The accepted value for the band gap of Rh2S3 is about 0.8 eV. With a band gap of 2.58 eV, Er2S3 is a semiconductor. CdIn2Se2S2 is a semiconductor with a band gap of 1.95 eV. GeS2 ($E_g$ = 3.4 eV) is a wide-gap material.